compound, source, core-level binding energy [eV]
"ZrO2 (3d5/2, referenced to adventitious C 1s at 284.9 eV, for Zr)", lab-measured, 182.2